Experimental results

As measured, Cu (at 200 nm) is found to have a reflectance of 32 %.
NiAsS (at 700 nm, gersdorffite, natural mineral, polished section) was studied experimentally, and its reflectance equals 47 %.
As measured, TlCu5SbS2 (at 640 nm, rohaite, R2, maximum for polarised light) is found to have a reflectance of 34 %.
As measured, MnOOH (at 550 nm, manganite (γ), least principal value) is found to have a reflectance of 15 %.
As measured, Ni3S2 (R32, at 400 nm, heazlewoodite, polished section, natural mineral) is found to have a reflectance of 34 %.
As measured, Ni (film, at 500 nm, evaporated film, 298 K) is found to have a reflectance of 62 %.
Ag2HgS2 (P21/c, at 420 nm, imiterite, R2, higher of two polarised values) was studied experimentally, and its reflectance equals 34 %.
CaF2 (at 94000 nm, fluorite, residual-ray band) was studied experimentally, and its reflectance equals 20 %.